{"formula": "MgO (for Mg, 1723 to 2673 K)", "source": "experimental", "activation energy of diffusion [kJ/mol]": 266}
{"formula": "Zn (for Cu, in the basal plane, 611 to 688 K)", "source": "experimental", "activation energy of diffusion [kJ/mol]": 125}
{"formula": "Ag (Fm-3m, fcc, for Ag)", "source": "experimental", "activation energy of diffusion [kJ/mol]": 185}
{"formula": "Er (P63/mmc, hcp (A3), for Er, along c, 1475 to 1685 K)", "source": "experimental", "activation energy of diffusion [kJ/mol]": 302}